Experimental results

Mg (approximate, listed for magnesium and its alloys) | measured | Young's modulus 45 GPa
TiC (298 K) | measured | Young's modulus 430 GPa
Ti (polycrystal, ductile pure titanium) | measured | Young's modulus 110 GPa
Ta0.8HfZrTi (polycrystal, as-cast, arc-melted) | measured | Young's modulus 85 GPa
V (Im-3m, A2) | measured | Young's modulus 127.6 GPa
Be (low reliability, 293 K) | measured | Young's modulus 290 GPa
Fe (along [111]) | measured | Young's modulus 284.39 GPa
BeO (polycrystal, corrected to zero porosity, 273 K) | measured | Young's modulus 379 GPa
Pu (polycrystal, α, extrapolated to X-ray density, 303 K) | measured | Young's modulus 100 GPa
C (film, diamond, CVD polycrystalline film) | measured | Young's modulus 1050 GPa
CoCrFeMnNi | measured | Young's modulus 215 GPa
Ce0.85Fe3.5Co0.5Sb12 (skutterudite, p-type) | measured | Young's modulus 133 GPa